## ZnO (ceramic, hexagonal, polycrystal average computed from measured single-crystal data, 293 K)
Measured results
Poisson's ratio: 0.36

## SiO2 (amorphous, fused silica, 1173 K)
Measured results
Poisson's ratio: 0.19